{"formula": "Ag (fcc, minimum over crystal directions)", "source": "measured", "shear modulus [GPa]": 19.3}
{"formula": "Al2O3 (ceramic, nominal 99.5% Al2O3, specific gravity 3.89, 298 K)", "source": "measured", "shear modulus [GPa]": 152}
{"formula": "Gd (P63/mmc, α, close-packed hexagonal, 300 K)", "source": "measured", "shear modulus [GPa]": 22.2}
{"formula": "MgO (polycrystal, cubic, 293 K)", "source": "measured", "shear modulus [GPa]": 128}
{"formula": "Pt (polycrystal)", "source": "measured", "shear modulus [GPa]": 60.4}
{"formula": "Zn (hcp)", "source": "measured", "shear modulus [GPa]": 43}
{"formula": "KCl0.402Br0.598 (Fm-3m, rock salt, Hill average from single-crystal constants, 298 K)", "source": "measured", "shear modulus [GPa]": 8.35}
{"formula": "Ti (polycrystal, commercially pure 99.5 wt% Ti, annealed, 298 K)", "source": "measured", "shear modulus [GPa]": 39}
{"formula": "Cu (polycrystal, worked, 291 K)", "source": "measured", "shear modulus [GPa]": 45.5}
{"formula": "Ni (polycrystal, approximate value)", "source": "measured", "shear modulus [GPa]": 79}
{"formula": "Mg1.86Fe0.14SiO4 (Pnma, olivine, isotropic average, 298 K)", "source": "measured", "shear modulus [GPa]": 79.1}
{"formula": "Ge", "source": "measured", "shear modulus [GPa]": 56.46}
{"formula": "InP (single-crystal shear modulus equal to (C11-C12)/2, not polycrystal average, 300 K)", "source": "measured", "shear modulus [GPa]": 22.5}
{"formula": "BaF2 (polycrystal, cubic, polycrystal average from single-crystal data, 293 K)", "source": "measured", "shear modulus [GPa]": 25}
{"formula": "U (polycrystal, extruded in γ phase, tested at room temperature, 298 K)", "source": "measured", "shear modulus [GPa]": 82.7}
{"formula": "Al (approximate average value)", "source": "measured", "shear modulus [GPa]": 25}
{"formula": "CsCdF3 (Pm-3m, cubic perovskite, Hill average of single-crystal elastic constants, 298 K)", "source": "measured", "shear modulus [GPa]": 28.04}
{"formula": "Fe (bcc, maximum over crystal directions)", "source": "measured", "shear modulus [GPa]": 115.8}
{"formula": "PbS (Fm-3m, galena)", "source": "measured", "shear modulus [GPa]": 27.5}
{"formula": "Mo (polycrystal, bcc, 293 K)", "source": "measured", "shear modulus [GPa]": 125.6}
{"formula": "Pb (Fm-3m, fcc)", "source": "measured", "shear modulus [GPa]": 5.5}
{"formula": "ZrO2 (293 K)", "source": "measured", "shear modulus [GPa]": 104}
{"formula": "Sm0.75Y0.25S (Fm-3m, NaCl type, along [110])", "source": "measured", "shear modulus [GPa]": 47.07}
{"formula": "Ag (approximate value)", "source": "measured", "shear modulus [GPa]": 26}
{"formula": "SiO2 (polycrystal, α quartz, polycrystalline average, 298 K)", "source": "measured", "shear modulus [GPa]": 44}
{"formula": "SiC (alpha, 293 K)", "source": "measured", "shear modulus [GPa]": 186}
{"formula": "ZrBe13 (Fm-3c, D2_3)", "source": "measured", "shear modulus [GPa]": 131}
{"formula": "Al (along [111])", "source": "measured", "shear modulus [GPa]": 24.517}
{"formula": "Sn (single crystal)", "source": "measured", "shear modulus [GPa]": 19}
{"formula": "Ag (along [111])", "source": "measured", "shear modulus [GPa]": 19.3}
{"formula": "SiO2 (stishovite, Voigt-Reuss-Hill average, 298 K)", "source": "measured", "shear modulus [GPa]": 220}
{"formula": "Mg0.8Fe0.2O (magnesiowüstite)", "source": "measured", "shear modulus [GPa]": 105}